As measured, PbMoO4 (I41/a, 298 K) is found to have an elastic constant C12 of 68 GPa.
Ag0.94Pd0.06 was studied experimentally, and its elastic constant C12 equals 96 GPa.
As measured, CaCO3 (calcite, 298 K) is found to have an elastic constant C12 of 54 GPa.
NaNH4SeO4(H2O)2 (293 K) was studied experimentally, and its elastic constant C12 equals 8.3 GPa.
Ta (Im-3m, bcc) was studied experimentally, and its elastic constant C12 equals 157 GPa.
As measured, SiO2 (quartz, rotated AT-cut plate axes, not standard crystal axes) is found to have an elastic constant C12 of -8.2 GPa.
AgBr (bromyrite, 573 K) was studied experimentally, and its elastic constant C12 equals 24 GPa.
PbS (galena, 298 K) was studied experimentally, and its elastic constant C12 equals 30 GPa.
(NH4)2BeF4 (190 K) was studied experimentally, and its elastic constant C12 equals 14 GPa.
As measured, (NH4)2BeF4 (230 K) is found to have an elastic constant C12 of 13 GPa.
CdSe (P63mc, B4 (α-ZnS type), 298 K) was studied experimentally, and its elastic constant C12 equals 46 GPa.
As measured, Mn3Al2Si3O12 (spessartite, garnet, 95 mol% spessartite, 298 K) is found to have an elastic constant C12 of 114 GPa.
Al was studied experimentally, and its elastic constant C12 equals 60 GPa.
CsI (Pm-3m, CsCl structure, adiabatic, 298 K) was studied experimentally, and its elastic constant C12 equals 6.6 GPa.
As measured, NaCl (adiabatic, 300 K) is found to have an elastic constant C12 of 13 GPa.
Mg (P63/mmc, hcp, 80 K) was studied experimentally, and its elastic constant C12 equals 26 GPa.